Measured properties

formula, source, unit cell
Hg3Te2Cl2 (cubic), measured, a = 9.33 Å
Gd4(Ge3O10)(GeO4) (triclinic), measured, "a = 18.5 Å, b = 6.8 Å, c = 6.858 Å"
EuGaO3 (orthorhombic), measured, "a = 5.351 Å, b = 5.528 Å, c = 7.628 Å"
"Os (P63/mmc, hcp, 298 K)", measured, "a = 2.73 Å, c = 4.31 Å"
"BaAlFe11O19 (P63/mmc, powder, magnetoplumbite-type hexagonal, nominal composition)", measured, "a = 5.887 Å, c = 23.185 Å"
"NaH3(SeO3)2 (I, P21/a axial setting, 298 K)", measured, "a = 11.77 Å, b = 4.84 Å, c = 5.8 Å"
"Ti2FeRu2.85Ir2.15B2 (P4/mbm, 298 K)", measured, "a = 9.218 Å, c = 2.964 Å"
Cu3Pt (cP4), measured, a = 3.682 Å
"MnS (Fm-3m, NaCl type (B1), 299 K)", measured, a = 5.21 Å
Sb2Se3, measured, b = 4.008 Å
BaSO4 (oP24), measured, a = 8.88 Å
"K3Na8Fe(SO4)6(NO3)2(H2O)6 (R-3, ungemachite)", measured, "a = 10.898 Å, c = 24.989 Å"
"Tl9BiTe6 (I4/mcm, tetragonal, Tl5Te3 type, 298 K)", measured, "a = 8.86 Å, c = 13.05 Å"
"VC (Fm-3m, B1)", measured, a = 4.173 Å
"LiFeTiO4 (Fd-3m, spinel, annealed sample)", measured, a = 8.356 Å
"Ca0.906Sr0.094C2O4(H2O)2 (I4/m, powder, weddellite)", measured, "a = 12.397 Å, c = 7.381 Å"
"Ni (Fm-3m, fcc, 1473 K)", measured, a = 3.599 Å
RbBaPO4 (beta-K2SO4 type), measured, "b = 7.78 Å, c = 5.73 Å"
"MgCr2O4 (Fd-3m, spinel)", measured, a = 8.29 Å
"F2 (cubic, 50 K)", measured, a = 6.67 Å
Hg3Se2Br2 (orthorhombic), measured, a = 9.42 Å
"NaEuSe2 (R-3m, NaFeO2 type)", measured, "a = 4.211 Å, c = 20.88 Å"
CaF2 (Fm-3m), measured, a = 5.451 Å
Al0.33Ge1.67Hf (ZrSi2 type), measured, "a = 3.805 Å, b = 14.78 Å, c = 3.776 Å"
"MgTlP3O9 (orthorhombic, Pmcn setting)", measured, "a = 7.185 Å, b = 12.05 Å, c = 9.331 Å"
"La1.8Sr0.2CuO4 (tetragonal, Sr content estimated from c/a ratio)", measured, "a = 3.764 Å, c = 13.207 Å"
"TbPo (Fm-3m, NaCl type, 298 K)", measured, a = 6.254 Å
"KReO4 (I41/a, tetragonal)", measured, "a = 5.66 Å, c = 12.667 Å"
"Nb2AlC (P63/mmc, powder, 211 MAX)", measured, c = 13.88 Å
Ag2SO4 (oF56), measured, a = 5.82 Å
CrSb2 (marcasite type), measured, "a = 6.019 Å, b = 6.861 Å, c = 3.271 Å"
Zn3Pb3TeP2O14 (trigonal), measured, c = 5.191 Å